Laboratory data

| composition | refractive index, lab-measured |
|---|---|
| C (at 589.3 nm, diamond, relative to air, 293 K) | 2.4173 |
| Tl2Zn(SeO4)2(H2O)6 (at 589 nm, greatest principal value) | 1.6615 |
| InN (3e+20 carriers per cm³, at 1000 nm, heavily doped, 300 K) | 2.56 |
| YbF3 (film, at 3800 nm) | 1.57 |
| Sr0.6Ba0.4Nb2O6 (at 632.8 nm, bulk reference value, in the basal plane) | 2.31 |
| CsCl (at 589 nm, eightfold-coordinated structure) | 1.642 |
| RbH2AsO4 (wavelength within 546-633 nm, in the basal plane) | 1.56 |
| (CaO)3Al2O3(CaSO4)3(H2O)31 (at 589 nm, ettringite, in the basal plane) | 1.464 |
| MgCO3 (R-3c, at 589 nm, magnesite, along c) | 1.515 |
| Y2O3 (at 589 nm, cubic) | 1.91 |
| Ge (at 12000 nm, 298 K) | 4.0019 |
| Ca2CO3F2 (at 589 nm, greatest principal value) | 1.593 |